Zn2In2O5 (film, approximate value) by measurement -> refractive index 2.4
MnCO3 (R-3c, calcite type, geometric mean of ordinary (twice) and extraordinary indices) by measurement -> refractive index 1.738
MnFe2(PO4)2(OH)2(H2O)6 (P-1, at 589 nm, strunzite, middle principal value) by measurement -> refractive index 1.67
CaFeSi2O6 (C2/c, at 589 nm, hedenbergite, greatest principal value) by measurement -> refractive index 1.755
(NH4)2MnCl4(H2O)2 (at 589 nm, in the basal plane) by measurement -> refractive index 1.644
LiNbO3 (at 1150 nm, trigonal 3m, in the basal plane) by measurement -> refractive index 2.229
NH4H2PO4 (at 546 nm, paraelectric, point group -42m, in the basal plane) by measurement -> refractive index 1.53
Na4Ti2(Si4O11)2(H2O)5 (at 589 nm, penkvilksite, least principal value) by measurement -> refractive index 1.637
Ge (film) by measurement -> refractive index 4.05
Pb3Zn3TeO6(PO4)2 (Cmmm, at 589 nm, kuksite, least principal value) by measurement -> refractive index 1.971
GeO2 (P3121, at 589 nm, trigonal, in the basal plane) by measurement -> refractive index 1.695
Pb5(AsO3)3Cl (P63/m, at 589 nm, finnemanite, in the basal plane) by measurement -> refractive index 2.295
KPb(UO2)7O5(OH)7(H2O)8 (P21/c, at 589 nm, gauthierite, middle principal value) by measurement -> refractive index 1.815
Al2SiO5 (at 589 nm, kyanite, middle principal value) by measurement -> refractive index 1.721
SrAl2(CO3)2(OH)4(H2O) (Pnma, at 589 nm, strontiodresserite, greatest principal value) by measurement -> refractive index 1.595
CaTiSiO5 (at 589 nm, sphene, least principal value) by measurement -> refractive index 1.9
CoSO4(H2O)7 (C2/c, at 589 nm, monoclinic, middle principal value) by measurement -> refractive index 1.483
CaCO3 (at 589 nm, calcite, in the basal plane) by measurement -> refractive index 1.66
Mn2NaSi3O8(OH) (P-1, at 589 nm, serandite, greatest principal value) by measurement -> refractive index 1.688
Y2SiO5 (monoclinic, middle principal value) by measurement -> refractive index 1.773
H2O (at 656 nm, hexagonal ice, along c, 270 K) by measurement -> refractive index 1.3086
NaNO2 (at 576.2 nm, greatest principal value) by measurement -> refractive index 1.6547
Rb2Mn(SO4)2(H2O)6 (at 431 nm, middle principal value) by measurement -> refractive index 1.4903
Mn2SiO4 (at 589 nm, tephroite, least principal value) by measurement -> refractive index 1.77
Ir (at 579 nm) by measurement -> refractive index 2.13
CaMgB6O6(OH)10(H2O)6 (at 589 nm, inderborite, middle principal value) by measurement -> refractive index 1.512
Y2O3 (film, at 550 nm) by measurement -> refractive index 1.82
ZnO (at 3390 nm, in the basal plane) by measurement -> refractive index 1.902
Li2NaPO4 (at 589 nm, least principal value) by measurement -> refractive index 1.533
Ca(GaO2)2 (at 589 nm, least principal value) by measurement -> refractive index 1.751
ZnS (at 2000 nm) by measurement -> refractive index 2.26
MgSiO3 (at 589 nm, clinoenstatite, synthetic, least principal value) by measurement -> refractive index 1.65